Measured properties

- PH4I (P4/nmm, tetragonal): density (experimental) 2.86 g/cm³
- TeO2 (amorphous, film, sputtered in 20:80 O2:Ar, annealed at 200 C): density (experimental) 5.6 g/cm³
- Ca5Si2O7(CO3)2 (tilleyite, X-ray density): density (experimental) 2.867 g/cm³
- La (hexagonal): density (experimental) 6.16 g/cm³